Measured properties

## Ca5(PO4)3Cl (P63/m, chlorapatite, 298 K)
Experimental results
unit cell: a = 9.629 Å, c = 6.777 Å

## CsCdPrSe3 (orthorhombic, 153 K)
Experimental results
unit cell: a = 4.356 Å, b = 15.747 Å, c = 11.348 Å

## Tl2Ba2CuO6 (tetragonal cell)
Experimental results
unit cell: a = 3.866 Å, c = 23.24 Å

## Na1.5SmGeSe4.25 (monoclinic)
Experimental results
unit cell: a = 22.508 Å, b = 11.031 Å, c = 6.826 Å

## Zr2.25P3O12 (powder, NASICON (NZP) type)
Experimental results
unit cell: a = 8.8 Å, c = 23 Å

## EuB2C2 (tetragonal)
Experimental results
unit cell: a = 3.77 Å, c = 4.03 Å

## Cd3P2 (P42/nmc, Zn3P2 type)
Experimental results
unit cell: a = 8.75 Å, c = 12.28 Å

## Co (Fm-3m, fcc, high-temperature form, stable above 417 C)
Experimental results
unit cell: a = 3.544 Å

## Pb8Cd(BO3)6 (R-3)
Experimental results
unit cell: a = 9.558 Å, c = 18.67 Å

## Cu8SiS6 (orthorhombic)
Experimental results
unit cell: a = 6.993 Å

## InAlMnO4 (R-3m, (1,1)-type)
Experimental results
unit cell: c = 26.56 Å

## CuTlSe2 (I-42d, chalcopyrite, 298 K)
Experimental results
unit cell: a = 5.83 Å, c = 11.6 Å

## La0.7Nd0.3Fe10.7Co0.8Si1.5 (Fm-3c, NaZn13 type)
Experimental results
unit cell: a = 11.453 Å

## PbLi0.167Mn0.33Ta0.5O3 (pyrochlore type, anion-deficient)
Experimental results
unit cell: a = 10.6 Å

## LiBiS2 (LiFeO2 type)
Experimental results
unit cell: a = 5.603 Å

## Cu3Sn (γ, cF16)
Experimental results
unit cell: a = 6.11 Å